Laboratory data

Tc (cph, for Tc-Tc) | experimental | bond length 2.7 Å
Rb (for Rb-Rb) | experimental | bond length 4.86 Å
Pt (for Pt-Pt) | experimental | bond length 2.78 Å
CuCl2 (distorted CdI2 type, four short bonds of distorted octahedron, for Cu-Cl) | experimental | bond length 2.3 Å
CaP4O11 (mean over all PO4 tetrahedra, for P-O) | experimental | bond length 1.539 Å
Mg4Zn7 (C2/m, shortest, for Mg-Zn) | experimental | bond length 2.9 Å
BF3 (P21/c, γ, mean, corrected for libration, for B-F, 142 K) | experimental | bond length 1.32 Å
Fe2Mo3O8 (P63mc, kamiokite, mean of MoO6 octahedron, for Mo-O) | experimental | bond length 2.042 Å
AuAl2 (Fm-3m, fluorite, for Au-Al) | experimental | bond length 2.6 Å
Cs3Re3Cl12 (Ama2, bridging Cl, for Re-Cl) | experimental | bond length 2.39 Å
Na2Ru(NO)(OH)(NO2)4 (for Ru-O) | experimental | bond length 1.95 Å
Hg (rhombohedral A10, for Hg-Hg, 227 K) | experimental | bond length 3.005 Å